[experimental] Ga0.65Al0.35As (film, direct (Gamma), barrier layer of multilayer, extrapolated to zero pressure, modulated absorption under pressure): band gap = 1.89 eV
[experimental] ZnO: band gap = 3.34 eV
[experimental] GaAs (zincblende, direct, 0 K): band gap = 1.52 eV
[experimental] WS2 (2H, indirect, bulk): band gap = 1.4 eV
[experimental] HgI2: band gap = 2.2 eV
[experimental] Na2Hg3Sn2Se8 (tetragonal): band gap = 1.88 eV
[experimental] AlSb (indirect): band gap = 1.69 eV
[experimental] Cu1.96S (p-type): band gap = 1.5 eV